[measured] Ni2.15Mn0.70Cr0.15Ga (polycrystal, coincides with martensitic transition): Curie temperature = 299 K
[measured] Fe0.6Rh0.4: Curie temperature = 897 K
[measured] Ni0.5Zn0.5Fe2O4 (polycrystal): Curie temperature = 573 K
[measured] Tb (P63/mmc, hcp): Curie temperature = 218 K
[measured] MgFe2O4 (spinel): Curie temperature = 713 K
[measured] Dy3CoFe3GeO12: Curie temperature = 350 K
[measured] Ga0.963Mn0.037As (before hydrogenation): Curie temperature = 70 K
[measured] Fe3P (crystalline compound): Curie temperature = 716 K
[measured] LaBaMn2O6 (A-site ordered perovskite, tetragonal, approximate; A-site ordered): Curie temperature = 330 K
[measured] Ga0.965Mn0.035As (film, zincblende, 150 nm epitaxial film on GaAs(001), compressively strained): Curie temperature = 60 K
[measured] BaCo2Fe16O27 (W-type): Curie temperature = 763 K
[measured] Pt0.498Ni0.502: Curie temperature = 100 K